Measured properties

CaMn4Si5O15 (rhodonite) | experimental | birefringence 0.013
Ca3Mg(SiO4)2 (at 589 nm, merwinite) | experimental | birefringence 0.01
KAlSi3O8 (at 589 nm, orthoclase, yellow variety, contains iron) | experimental | birefringence 0.005
Mn2SiO4 (at 589 nm, tephroite) | experimental | birefringence 0.047
Na2Fe5Si8O22(OH)2 (riebeckite) | experimental | birefringence 0.004
MgCO3 (R-3c, at 589 nm, magnesite) | experimental | birefringence 0.202
AgGaS2 (negative uniaxial) | experimental | birefringence 0.053
KH2PO4 (at 589 nm, negative uniaxial) | experimental | birefringence 0.041
SiO2 (at 589 nm, quartz, uniaxial positive) | experimental | birefringence 0.009
CaMn2Be3(SiO4)3 (at 589 nm, trimerite) | experimental | birefringence 0.01
LiNbO3 | experimental | birefringence 0.086
Fe3(PO4)2(H2O)8 (at 589 nm, vivianite) | experimental | birefringence 0.047
Al(OH)3 (at 589 nm, gibbsite) | experimental | birefringence 0.02
KCa4Si8O20F(H2O)8 (at 589 nm, apophyllite) | experimental | birefringence 0.002
Ca5(PO4)3Cl (at 589 nm, chlorapatite, synthetic) | experimental | birefringence 0.0009
CaSO4 (Cmcm, at 589 nm, anhydrite) | experimental | birefringence 0.04
CaB3O4(OH)3(H2O) (at 589 nm, colemanite) | experimental | birefringence 0.028
Ca2Mg5Si8O22(OH)2 (at 589 nm, tremolite) | experimental | birefringence 0.026
CsBe2BO3F2 (R32, at 546 nm) | experimental | birefringence 0.0614
Al2SiO5 (sillimanite, natural gem) | experimental | birefringence 0.019
Rb2Fe(SeO4)2(H2O)6 (at 589 nm, monoclinic Tutton's salt) | experimental | birefringence 0.0195
KAlSi3O8 (P-1, at 589 nm, microcline) | experimental | birefringence 0.007
CaSO4(H2O)2 (gypsum, average value for the natural mineral) | experimental | birefringence 0.01
Al2Si4O10(OH)2 (at 589 nm, pyrophyllite) | experimental | birefringence 0.047